[lab-measured] Na3Mn(PO4)(CO3) (sidorenkite): monoclinic angle β = 90 °
[lab-measured] CuBr2 (monoclinic): monoclinic angle β = 120 °
[lab-measured] NaCu2(SO4)2(OH)(H2O) (natrochalcite): monoclinic angle β = 119 °
[lab-measured] K2SO4(SbF3)2 (monoclinic): monoclinic angle β = 103 °
[lab-measured] H2O (ice V, data reduced to 1 atm, 110 K): monoclinic angle β = 109 °
[lab-measured] Li4ZnTeO6 (polycrystal, monoclinic): monoclinic angle β = 111 °
[lab-measured] H3AsO4(H2O)0.5: monoclinic angle β = 111 °
[lab-measured] HBr(H2O)2 (83 K): monoclinic angle β = 101 °
[lab-measured] BaCl2(H2O)2 (monoclinic, acute morphological angle): monoclinic angle β = 89 °
[lab-measured] BaTi6Cr2O16(H2O) (redledgeite, I2/m setting): monoclinic angle β = 90 °
[lab-measured] Nb2O5 (N, approximate value): monoclinic angle β = 121 °
[lab-measured] Na2Mg(SO4)2(H2O)4 (bloedite): monoclinic angle β = 101 °
[lab-measured] Pb2SiO4 (M' form): monoclinic angle β = 99 °
[lab-measured] As2Se3 (monoclinic): monoclinic angle β = 109 °
[lab-measured] Ca0.2Fe0.8SiO3 (clinopyroxene): monoclinic angle β = 106 °